Task: give the experimental result for DyBa2Cu3O7 (oxygen-annealed).
Answer: superconducting temperature 92 K

Q: What superconducting temperature has been measured for Cr (film, ion-beam sputtered film)?
A: 1.52 K.

Task: give the experimental result for TiO (Fm-3m, B1, vacancies nearly eliminated by high-pressure, high-temperature treatment).
Answer: superconducting temperature 2.3 K

Q: What superconducting temperature has been measured for Nb3As (P42/n, Ti3P type)?
A: 0.3 K.

Task: give the experimental result for TlBa2Ca4Cu5O13 (Tl-1245, nominal formula, oxygen content slightly off-stoichiometric (y unspecified)).
Answer: superconducting temperature 120 K

Task: give the experimental result for Nb82Si18 (Pm-3n, A-15, quenched).
Answer: superconducting temperature 4.4 K

Q: What superconducting temperature has been measured for Ti70Nb5Ta25 (polycrystal, cold drawn 99.93%, aged 1 h at 400 C)?
A: 7.72 K.

Task: give the experimental result for DyNi2B2C.
Answer: superconducting temperature 6.2 K